When KLaO2 (R-3m, powder, α-NaFeO2 type, directly measured, not X-ray density) is measured, the density is 4.68 g/cm³.